{"formula": "Cs3HfF7", "source": "experimental", "melting point [°C]": 750}
{"formula": "InSb (F-43m, sphalerite)", "source": "experimental", "melting point [°C]": 523}
{"formula": "NpF6 (Pnma, triple point)", "source": "experimental", "melting point [°C]": 55.1}
{"formula": "Al2Se3 (Cc, monoclinic)", "source": "experimental", "melting point [°C]": 950}
{"formula": "Mo2B5 (rhombohedral, incongruent, peritectic)", "source": "experimental", "melting point [°C]": 2200}
{"formula": "TiC", "source": "experimental", "melting point [°C]": 3180}
{"formula": "As2I4", "source": "experimental", "melting point [°C]": 137}
{"formula": "MoSi2 (I4/mmm, C11b)", "source": "experimental", "melting point [°C]": 2025}
{"formula": "NiAl3", "source": "experimental", "melting point [°C]": 854}
{"formula": "Al (99.5% purity)", "source": "experimental", "melting point [°C]": 660}
{"formula": "Ca2Al2SiO7 (gehlenite, congruent)", "source": "experimental", "melting point [°C]": 1584}
{"formula": "Pb3(PO4)2", "source": "experimental", "melting point [°C]": 1014}
{"formula": "MoB", "source": "experimental", "melting point [°C]": 2550}
{"formula": "La2Te3 (cubic)", "source": "experimental", "melting point [°C]": 1487}
{"formula": "PbCl2", "source": "experimental", "melting point [°C]": 503}
{"formula": "Os (hexagonal)", "source": "experimental", "melting point [°C]": 3000}
{"formula": "Fe (delta, bcc)", "source": "experimental", "melting point [°C]": 1538}
{"formula": "Al2O3 (rhombohedral)", "source": "experimental", "melting point [°C]": 2050}
{"formula": "BiCl3 (approximate)", "source": "experimental", "melting point [°C]": 232}
{"formula": "Rb2S2", "source": "experimental", "melting point [°C]": 420}
{"formula": "Ba5(PO4)3F (hexagonal)", "source": "experimental", "melting point [°C]": 1670}
{"formula": "Ni3GaSb (ε, hexagonal)", "source": "experimental", "melting point [°C]": 1066}
{"formula": "Ge (Fd-3m, diamond)", "source": "experimental", "melting point [°C]": 936}
{"formula": "Ce2Al22O36 (β-Al2O3 type, in hydrogen)", "source": "experimental", "melting point [°C]": 1950}